Laboratory data

According to lab measurements, MgCl2 (R-3m, C19, 298 K) has a heat capacity of 71 J/(mol K).
According to lab measurements, TiB2 (ceramic, hexagonal, 300 K) has a heat capacity of 44 J/(mol K).
According to lab measurements, TiO2 (I41/amd, anatase, 298 K) has a heat capacity of 55 J/(mol K).
In the laboratory, Pd (Fm-3m, fcc, 293 K) shows a heat capacity of 26 J/(mol K).
In the laboratory, Sb2S3 (stibnite, 273 K) shows a heat capacity of 118 J/(mol K).
According to lab measurements, SrCl2 (298.46 K) has a heat capacity of 76 J/(mol K).
According to lab measurements, CrN (Fm-3m, 298 K) has a heat capacity of 52 J/(mol K).
According to lab measurements, Yb2O3 (298 K) has a heat capacity of 115 J/(mol K).